Values from experiment

Na2SiO3 (orthorhombic, 298 K) by measurement -> formation enthalpy -1563.1 kJ/mol
VB (298 K) by measurement -> formation enthalpy -129.58 kJ/mol